formula	zone-centre TO phonon (measured) [cm⁻¹]
SiC (cubic, CVD material with residual strain)	795
RbI (Fm-3m, rock-salt)	74.3
LiCl (300 K)	202.4
Si (cubic)	521
AgI (P63mc, β, wurtzite, E1)	106
RbCl (low temperature)	126
AlN (P63mc, wurtzite, A1, zero-pressure value of linear fit)	608.5
PbS (300 K)	65.3